By experiment, one obtains for AlP (F-43m, zincblende) a cohesive energy of 4.2 eV per atom.
By experiment, one obtains for Ne (solid, 0 K) a cohesive energy of 0.02 eV per atom.
By experiment, one obtains for Na (0 K) a cohesive energy of 1.13 eV per atom.
Measurements on Ag (sublimation energy) yield a cohesive energy of 3 eV per atom.